By experiment, one obtains for Se (form stable at room temperature) a melting point of 217 °C.
Measurements on NaNbO3 (Pm-3m, cubic perovskite) yield a melting point of 1450 °C.
Measurements on O2 (solid) yield a melting point of -218.82 °C.
Measurements on U3Si2 yield a melting point of 1666 °C.
Measurements on W2B (congruent) yield a melting point of 2780 °C.
By experiment, one obtains for ZrB12 (Fm-3m, UB12 type, incongruent) a melting point of 2030 °C.
By experiment, one obtains for PbCl2 (Pnma, C23) a melting point of 501 °C.
By experiment, one obtains for Rb2TiCl6 (fcc) a melting point of 686 °C.